Measured properties

According to lab measurements, W (bcc, heat of sublimation) has a cohesive energy of 851 kJ/mol.
According to lab measurements, Zr (hcp, standard enthalpy of atomisation, 298 K) has a cohesive energy of 609 kJ/mol.